Laboratory data

composition & method & formation enthalpy [kcal/mol] \\
\hline
TiBr3 (298 K) & experiment & -132 \\
Al2Te3 (298 K) & experiment & -76 \\